Values from experiment

[experimental] Ti (P63/mmc, hcp (hP2-Mg type), to hP3, AlB2 type, 298 K): transition pressure = 2 GPa
[experimental] SrSe (Fm-3m, NaCl type, to CsCl type): transition pressure = 14 GPa
[experimental] Ca (to Ca-II, 300 K): transition pressure = 19.5 GPa
[experimental] BiCoO3 (P4mm, powder, tetragonal perovskite, onset on compression, to orthorhombic GdFeO3-type Pbnm; complete above 3 GPa, 298 K): transition pressure = 2.4 GPa
[experimental] ZnS (298 K): transition pressure = 15.4 GPa
[experimental] RbBr (Fm-3m, NaCl type, to CsCl type (coordination 6 to 8)): transition pressure = 0.4 GPa
[experimental] YbPd2Si2 (I4/mmm, ThCr2Si2 type, approximate, on pressurization; presumed valence transition, high-pressure structure not determined, 298 K): transition pressure = 6 GPa
[experimental] Ba (Im-3m, Ba-I, bcc, to Ba-II, hcp): transition pressure = 5.5 GPa